Measured properties

## CrF2 (298 K)
Experimental results
standard entropy: 87 J/(mol K)

## Nb (bcc, marked uncertain, 298 K)
Experimental results
standard entropy: 36.5 J/(mol K)

## Pb (Fm-3m, fcc, 298 K)
Experimental results
standard entropy: 64.9 J/(mol K)

## SiO2 (low cristobalite, 298.15 K)
Experimental results
standard entropy: 43.396 J/(mol K)